Experimental results

Experiments find that Zr(HAsO4)2(H2O) (α-ZrP type, monoclinic) has a unit cell of a = 9.178 Å, b = 5.378 Å, c = 16.55 Å.

Experiments find that BaCuO2 (Im-3m, cubic) has a unit cell of a = 18.27 Å.